Reported measurements

## K2MnCl4(H2O)2 (I4/mmm, tetragonal, for Mn-Cl)
Measured results
bond length: 2.531 Å